Reported measurements

According to lab measurements, Pd has a work function of 4.8 eV.

In the laboratory, WSe2 (approximate) shows a work function of 4.4 eV.

According to lab measurements, Zr has a work function of 3.8 eV.